Laboratory data

Q: What saturation moment per atom has been measured for Pr0.4Nd0.6Al2 (4.2 K)?
A: 0.78 μB.

Task: give the experimental result for CoV2O4 (spinel, 4.2 K).
Answer: saturation moment per atom 0.19 μB

Task: give the experimental result for Sr1.85Ce0.15FeMoO6 (I4/m, polycrystal, tetragonal double perovskite, 5 K).
Answer: saturation moment per atom 0.273 μB

Q: What saturation moment per atom has been measured for Zn0.95Co0.05O (film, printed per Co atom; anisotropic, 298 K)?
A: 0.065 μB.

Task: give the experimental result for BaFe12O19 (M-type hexagonal ferrite, 0 K).
Answer: saturation moment per atom 0.625 μB

Task: give the experimental result for Ce2Ni7.
Answer: saturation moment per atom 0.0289 μB

Q: What saturation moment per atom has been measured for YCo11Ti (I4/mmm, ThMn12 type, 293 K)?
A: 0.9946 μB.

Task: give the experimental result for Fe (Im-3m, bcc, 0 K).
Answer: saturation moment per atom 2.216 μB

Task: give the experimental result for CrO2 (P42/mnm, rutile, low temperature).
Answer: saturation moment per atom 0.67 μB

Q: What saturation moment per atom has been measured for Co (hcp, 4.2 K)?
A: 1.71 μB.

Task: give the experimental result for MnV2O4 (spinel, 4 K).
Answer: saturation moment per atom 0.293 μB

Task: give the experimental result for Ni2Mn1.38In0.62 (at 5 T, martensitic state, 5 K).
Answer: saturation moment per atom 1 μB

Q: What saturation moment per atom has been measured for Zn0.5Ge0.5NiFeO4 (spinel, 77 K)?
A: 0.349 μB.

Task: give the experimental result for Nd3Ni13B2 (at 9 T, 4.2 K).
Answer: saturation moment per atom 0.381 μB

Task: give the experimental result for MnFe2O4 (Fd-3m, polycrystal, spinel, slowly cooled and annealed, 4.2 K).
Answer: saturation moment per atom 0.659 μB

Q: What saturation moment per atom has been measured for Co2MnSn (ground state)?
A: 1.34 μB.

Task: give the experimental result for Ni (at absolute zero, 0 K).
Answer: saturation moment per atom 0.6 μB

Task: give the experimental result for Fe0.65Co0.35 (cubic).
Answer: saturation moment per atom 2.46 μB

Task: give the experimental result for Lu3Fe5O12 (Ia-3d, garnet).
Answer: saturation moment per atom 0.25 μB

Task: give the experimental result for Fe (bulk, ground state).
Answer: saturation moment per atom 2.22 μB

Task: give the experimental result for Ni55Mn20Ga25 (martensite, at 9 T, nominal composition, 10 K).
Answer: saturation moment per atom 0.833 μB

Q: What saturation moment per atom has been measured for Sr1.7Eu0.3FeMoO6 (Fm-3m, cubic double perovskite, 21.58% Fe/Mo antisite defects, 5 K)?
A: 0.185 μB.

Task: give the experimental result for Cr0.05Ni0.7Fe2.25O4 (from saturation magnetisation at 10 K, 10 K).
Answer: saturation moment per atom 0.3796 μB

Task: give the experimental result for NdNi2Fe2B (at 7.5 T, 4.2 K).
Answer: saturation moment per atom 0.915 μB